The conduction band of Lu2S3 lies approximately 3.18 eV above its valence band. For Lu2O3, Eg = 5.5 eV.